Experiment gives Nb (bcc) a linear thermal expansion coefficient of 7.5 10⁻⁶/K.

Experiments find that FeO (373 to 1273 K) has a linear thermal expansion coefficient of 15 10⁻⁶/K.

Experiments find that Pu (β, body-centred monoclinic, average) has a linear thermal expansion coefficient of 35 10⁻⁶/K.

Experiment gives LaNbO4 (I41/a, scheelite, undoped, on cooling in moist Ar, 773 to 1273 K) a linear thermal expansion coefficient of 8.8 10⁻⁶/K.

Experiments find that Cr2N (approximate value, 700 to 811 K) has a linear thermal expansion coefficient of 8.6 10⁻⁶/K.

Experiments find that Cd (in the basal plane, 253 to 293 K) has a linear thermal expansion coefficient of 19 10⁻⁶/K.

Experiment gives W (polycrystal, 1395 K) a linear thermal expansion coefficient of 5.4 10⁻⁶/K.

Experiments find that MgF2 (in the basal plane, 800 K) has a linear thermal expansion coefficient of 16 10⁻⁶/K.

Experiment gives Ti2SC (211 MAX phase, along a) a linear thermal expansion coefficient of 8.6 10⁻⁶/K.

Experiment gives Al (polycrystal, 1199 high-purity grade, O temper, 293 to 373 K) a linear thermal expansion coefficient of 24 10⁻⁶/K.

Experiments find that ZrO2 (monoclinic, 1273 K) has a linear thermal expansion coefficient of 7 10⁻⁶/K.

Experiments find that ZnO (in the basal plane) has a linear thermal expansion coefficient of 6.9 10⁻⁶/K.

Experiments find that MgO (393 K) has a linear thermal expansion coefficient of 11 10⁻⁶/K.

Experiments find that CuCl (F-43m, sphalerite) has a linear thermal expansion coefficient of 12 10⁻⁶/K.

Experiments find that Cu (thermocouple wire, >99.5% Cu, 293 to 873 K) has a linear thermal expansion coefficient of 18 10⁻⁶/K.

Experiment gives PrSn3 (293 K) a linear thermal expansion coefficient of 18 10⁻⁶/K.

Experiments find that CaAl2O4 (273 to 1073 K) has a linear thermal expansion coefficient of 6.5 10⁻⁶/K.

Experiment gives TiC (fcc) a linear thermal expansion coefficient of 6.5 10⁻⁶/K.

Experiment gives Fe (800 K) a linear thermal expansion coefficient of 16 10⁻⁶/K.

Experiment gives NaCl a linear thermal expansion coefficient of 44 10⁻⁶/K.

Experiment gives CaCO3 (R-3c, calcite, in the basal plane, 298 to 373 K) a linear thermal expansion coefficient of -5.6 10⁻⁶/K.

Experiment gives AlSb (300 K) a linear thermal expansion coefficient of 4.5 10⁻⁶/K.

Experiment gives (CaO)3(SiO2)2(H2O)3 (afwillite, along b, 298 K) a linear thermal expansion coefficient of 6.7 10⁻⁶/K.

Experiment gives MgO (powder, coarse-grained sample, 293 K) a linear thermal expansion coefficient of 10 10⁻⁶/K.